Experimental results

In the laboratory, Cr (heat of sublimation) shows a cohesive energy of 4.11 eV per atom.

According to lab measurements, Si (heat of sublimation) has a cohesive energy of 4.69 eV per atom.

According to lab measurements, Ag (enthalpy of atomization) has a cohesive energy of 2.94 eV per atom.

According to lab measurements, Xe (solid) has a cohesive energy of 0.16661 eV per atom.

According to lab measurements, WO2.90 (monoclinic, 0 K) has a cohesive energy of 6.3402 eV per atom.

In the laboratory, Sb (heat of sublimation at 298 K, 298 K) shows a cohesive energy of 2.72 eV per atom.

According to lab measurements, I (heat of atomization from standard state, 298 K) has a cohesive energy of 1.11 eV per atom.

In the laboratory, Cs2O shows a cohesive energy of 2.58 eV per atom.

In the laboratory, SnO (tetragonal, 0 K) shows a cohesive energy of 4.3188 eV per atom.

According to lab measurements, Al (sublimation energy) has a cohesive energy of 3.42 eV per atom.

According to lab measurements, KAlSi3O8 (microcline, 298 K) has a cohesive energy of 5.8108 eV per atom.

According to lab measurements, Li2O (cubic, 0 K) has a cohesive energy of 4.0355 eV per atom.

According to lab measurements, Xe (solid, 0 K) has a cohesive energy of 0.154 eV per atom.

According to lab measurements, Pb (corrected to 0 K, 0 K) has a cohesive energy of 2.03 eV per atom.

In the laboratory, Nb (heat of vaporisation to atoms) shows a cohesive energy of 7.48 eV per atom.

In the laboratory, Mg (sublimation energy at 0 K, 0 K) shows a cohesive energy of 1.49 eV per atom.

In the laboratory, ThC2 (monoclinic, atomization energy from thermochemical data at 298 K, 298 K) shows a cohesive energy of 7.35 eV per atom.

In the laboratory, I (standard atomisation enthalpy at 298 K, 298 K) shows a cohesive energy of 1.11 eV per atom.

In the laboratory, Pa (standard sublimation enthalpy) shows a cohesive energy of 5.73 eV per atom.

According to lab measurements, Li (sublimation energy at room temperature, 298 K) has a cohesive energy of 1.69 eV per atom.

According to lab measurements, Pr (0 K) has a cohesive energy of 3.9 eV per atom.

In the laboratory, CdS shows a cohesive energy of 2.85 eV per atom.

According to lab measurements, Si (sublimation energy) has a cohesive energy of 4.67 eV per atom.

In the laboratory, Zn (hexagonal) shows a cohesive energy of 1.35 eV per atom.

According to lab measurements, BN (F-43m, zincblende) has a cohesive energy of 6.7 eV per atom.

In the laboratory, Cu2O (0 K) shows a cohesive energy of 3.7721 eV per atom.

According to lab measurements, Cs2O has a cohesive energy of 2.5 eV per atom.

In the laboratory, RbF shows a cohesive energy of 3.7 eV per atom.

In the laboratory, Co (heat of sublimation) shows a cohesive energy of 4.43 eV per atom.

According to lab measurements, LiF has a cohesive energy of 4.45 eV per atom.

According to lab measurements, SiO2 (α-quartz) has a cohesive energy of 6.41 eV per atom.

In the laboratory, Na (Im-3m, bcc) shows a cohesive energy of 1.11 eV per atom.